K4Na2Ca9Al18(OH)36(PO3OH)12(PO4)6(H2O)8 (at 589 nm, englishite, least principal value) | measured | refractive index 1.6
CrPO4(H2O)6 (at 589 nm, middle principal value) | measured | refractive index 1.6